{"formula": "Ca2.7Sr0.3Co4O9 (powder, misfit-layered cobaltite, oxygen content 9+delta)", "source": "measured", "unit cell": "a = 4.84 Å, c = 10.87 Å"}
{"formula": "CaMg(SiO3)2 (diopside)", "source": "measured", "unit cell": "a = 9.74 Å, b = 8.92 Å, c = 5.25 Å"}
{"formula": "(NH4)2AgBi(NO2)6 (cubic)", "source": "measured", "unit cell": "a = 11.1 Å"}
{"formula": "MgY6Si2S14 (hexagonal)", "source": "measured", "unit cell": "a = 9.84 Å"}